In (tetragonal) by measurement -> Grüneisen parameter 2.75
Bi2Sr2CaCu2O8 (293 K) by measurement -> Grüneisen parameter 1.5
Ca (Fm-3m, fcc) by measurement -> Grüneisen parameter 1.14
C (diamond, 298 K) by measurement -> Grüneisen parameter 1.1
LiF (Fm-3m, rock salt, from expansion, bulk modulus and heat capacity, 295 K) by measurement -> Grüneisen parameter 1.598
LiI (Fm-3m, rock salt, thermodynamic, 295 K) by measurement -> Grüneisen parameter 2.26
C (hexagonal graphite, along c, 273 K) by measurement -> Grüneisen parameter 0.8
P (white phosphorus, derived from expansion, compressibility and heat capacity) by measurement -> Grüneisen parameter 1.28
CsI (Pm-3m, CsCl structure, low-temperature limit (T to 0 K)) by measurement -> Grüneisen parameter 2.01
CsI (CsCl type, 200 K) by measurement -> Grüneisen parameter 2
Rh by measurement -> Grüneisen parameter 2.26
CsCl by measurement -> Grüneisen parameter 2.04